By experiment, one obtains for Ni3Sn4 a linear thermal expansion coefficient of 14 10⁻⁶/K.
By experiment, one obtains for Sc2O3 a linear thermal expansion coefficient of 9.4 10⁻⁶/K.
Measurements on Fe (Im-3m, α, 500 K) yield a linear thermal expansion coefficient of 14 10⁻⁶/K.
By experiment, one obtains for Pt0.678Rh0.322 (273 to 873 K) a linear thermal expansion coefficient of 9.8 10⁻⁶/K.
Measurements on Y3Al5O12 (Ia-3d, garnet, Nd-doped, along [100], 273 to 523 K) yield a linear thermal expansion coefficient of 8.2 10⁻⁶/K.
By experiment, one obtains for Si3N4 (mean over crystal axes, approximate, 298 to 1273 K) a linear thermal expansion coefficient of 3.6 10⁻⁶/K.
By experiment, one obtains for ZnSe (F-43m, zincblende, approximate, 300 K) a linear thermal expansion coefficient of 7.4 10⁻⁶/K.
Measurements on FeO (Fm-3m, NaCl type, mean coefficient on heating, labelled alpha-1000) yield a linear thermal expansion coefficient of 15 10⁻⁶/K.
By experiment, one obtains for Ca(OH)2 (along c, 293 to 373 K) a linear thermal expansion coefficient of 33 10⁻⁶/K.
Measurements on ZrN (porosity 4.4%, 293 to 1373 K) yield a linear thermal expansion coefficient of 7.2 10⁻⁶/K.
By experiment, one obtains for BeO (polycrystal, 298 to 1523 K) a linear thermal expansion coefficient of 9.2 10⁻⁶/K.
Measurements on H2O (ice, 73 K) yield a linear thermal expansion coefficient of 6.1 10⁻⁶/K.
By experiment, one obtains for ThSiO4 (β, monoclinic, along c, 1173 K) a linear thermal expansion coefficient of 4.1 10⁻⁶/K.
By experiment, one obtains for Cu3Sn (orthorhombic Cu3Ti type) a linear thermal expansion coefficient of 19 10⁻⁶/K.
By experiment, one obtains for Mo a linear thermal expansion coefficient of 5 10⁻⁶/K.
Measurements on Pu (β, along [10-1], 366 to 463 K) yield a linear thermal expansion coefficient of 94 10⁻⁶/K.
Measurements on Y3Al5O12 (garnet, doped with 0.725 wt% Nd, along [110], 283 to 523 K) yield a linear thermal expansion coefficient of 7.7 10⁻⁶/K.
By experiment, one obtains for C (ceramic, graphite, 291 to 1255 K) a linear thermal expansion coefficient of 4 10⁻⁶/K.
By experiment, one obtains for Pr2Ni0.8Cu0.2O4 (ceramic, apparent average in air, oxygen-nonstoichiometric, 300 to 1030 K) a linear thermal expansion coefficient of 13 10⁻⁶/K.
Measurements on Sn (approximate, along c, 298 K) yield a linear thermal expansion coefficient of 30 10⁻⁶/K.
Measurements on SrF2 (Fm-3m, CaF2 structure, 298 K) yield a linear thermal expansion coefficient of 18 10⁻⁶/K.
Measurements on Be (in the basal plane, 291 to 593 K) yield a linear thermal expansion coefficient of 15 10⁻⁶/K.
Measurements on TiN0.85 (93 to 300 K) yield a linear thermal expansion coefficient of 3.6 10⁻⁶/K.
Measurements on ZrC0.97 (Fm-3m, B1, 298 K) yield a linear thermal expansion coefficient of 6.7 10⁻⁶/K.
By experiment, one obtains for CaZrO3 (monoclinic, 298 to 1473 K) a linear thermal expansion coefficient of 11 10⁻⁶/K.
By experiment, one obtains for Ni (200 to 294 K) a linear thermal expansion coefficient of 12 10⁻⁶/K.
By experiment, one obtains for ThO2 (mean coefficient, labelled room temperature) a linear thermal expansion coefficient of 9.2 10⁻⁶/K.
Measurements on AgInSe2 (I-42d, powder, chalcopyrite, along c, 751 K) yield a linear thermal expansion coefficient of -3 10⁻⁶/K.
By experiment, one obtains for ZrW2O8 (orthorhombic, approximate, above 350 K, along c) a linear thermal expansion coefficient of -10 10⁻⁶/K.
By experiment, one obtains for Al2O3 (298 K) a linear thermal expansion coefficient of 5.4 10⁻⁶/K.
By experiment, one obtains for C (graphite, HOPG, along c) a linear thermal expansion coefficient of 25 10⁻⁶/K.
By experiment, one obtains for Al2SiO5 (P-1, kyanite, principal strain component, triclinic crystal, along principal axis 27 deg from b, 298 to 1073 K) a linear thermal expansion coefficient of 6 10⁻⁶/K.